Experimental results

Task: give the experimental result for HfOs2 (P63/mmc, C14).
Answer: superconducting temperature 2.7 K

Q: What superconducting temperature has been measured for YBa2Cu3O7 (film, optimum quasi-epitaxial film, 100-500 nm thick)?
A: 90 K.

Task: give the experimental result for Tl2CaBa2Cu2O8 (film, 2122, zero resistivity, Ca-rich film on MgO, only this phase in XRD).
Answer: superconducting temperature 95 K

Task: give the experimental result for Cr0.65Ir0.35.
Answer: superconducting temperature 0.59 K

Task: give the experimental result for Ti3Co.
Answer: superconducting temperature 3.4 K

Q: What superconducting temperature has been measured for Nb2Pd0.6Ir0.4S5 (midpoint, 50% of normal-state resistivity, nominal composition)?
A: 7.7 K.

Task: give the experimental result for EuBa1.85K0.15Cu3O6.66 (tetragonal 1-2-3, zero resistance).
Answer: superconducting temperature 79 K

Q: What superconducting temperature has been measured for TiO (Fm-3m, B1, stoichiometric, 15% vacancies on both sublattices)?
A: 0.7 K.